Measured properties

## NiFe2O4 (Fd-3m, inverse spinel, tetrahedral A site, for Fe, 4 K)
Measured results
hyperfine field: 506 kOe

## Fe3O4 (spinel, Fe3+ on A sites, for Fe, 300 K)
Measured results
hyperfine field: 495 kOe

## Fe1.05Te (Fe1 site, in-layer iron far from excess Fe, for Fe, 4.2 K)
Measured results
hyperfine field: 95 kOe

## FeS (P63/mmc, powder, NiAs type, magnetic component, ball-milled 12 h, for Fe)
Measured results
hyperfine field: 268.2 kOe